{"formula": "LaF3 (film, at 2000 nm, heated substrate, slightly inhomogeneous)", "source": "measured", "refractive index": 1.57}
{"formula": "Mg5(BO3)Cl2(OH)5(H2O)4 (at 589 nm, shabynite, greatest principal value)", "source": "measured", "refractive index": 1.577}
{"formula": "LiYF4 (Nd-doped, in the basal plane)", "source": "measured", "refractive index": 1.4481}
{"formula": "K2Pt(NO2)4Cl2 (isomer with Cl trans to Cl, middle principal value)", "source": "measured", "refractive index": 1.73}
{"formula": "TiO2 (P42/mnm, at 589 nm, rutile, in the basal plane)", "source": "measured", "refractive index": 2.6}
{"formula": "AlOOH (at 589 nm, boehmite, average over directions)", "source": "measured", "refractive index": 1.66}
{"formula": "MnS (at 589 nm, 4-coordinated Mn, mean index if anisotropic)", "source": "measured", "refractive index": 2.43}
{"formula": "Si (Fd-3m, diamond, infrared, approximate)", "source": "measured", "refractive index": 3.4}
{"formula": "Al2O3 (at 2800 nm, sapphire)", "source": "measured", "refractive index": 1.71}
{"formula": "Cu(UO2)2(SO4)2(OH)2(H2O)6 (at 589 nm, johannite, Joachimsthal specimen, greatest principal value)", "source": "measured", "refractive index": 1.614}
{"formula": "Sr3Ce(PO4)(CO3)3 (at 589 nm, daqingshanite-(Ce), trigonal, along c)", "source": "measured", "refractive index": 1.609}
{"formula": "KMgCl3(H2O)6 (at 589 nm, carnallite, single listed value for anisotropic crystal)", "source": "measured", "refractive index": 1.48}
{"formula": "HgS (at 600 nm, in the basal plane)", "source": "measured", "refractive index": 2.9}
{"formula": "CaCO3 (at 656 nm, aragonite, middle principal value)", "source": "measured", "refractive index": 1.6778}
{"formula": "MgO (at 535 nm, periclase, synthetic)", "source": "measured", "refractive index": 1.7413}
{"formula": "SiO2 (at 589 nm, tridymite, mean over optical directions)", "source": "measured", "refractive index": 1.478}